Values from experiment

compound & method & Néel temperature [K] \\
\hline
SmPd3S4 (NaPt3O4 type) & experiment & 2.46 \\